## Li2B4O7 (clamped (constant strain), at 50 MHz, along a, 298 K)
Measured results
static permittivity: 8.9

## CsBr (cubic, at 2 MHz, 298 K)
Measured results
static permittivity: 6.5

## Zr0.752Hf0.248TiO4 (ceramic, at 8.5 GHz)
Measured results
static permittivity: 43

## Bi4Ge3O12 (cubic)
Measured results
static permittivity: 16